Experimental results

SiO2 (α, along Y) by measurement -> transverse speed of sound 3.8 km/s
CsBr (polarised along [1-10], along [110], 293 K) by measurement -> transverse speed of sound 1.59 km/s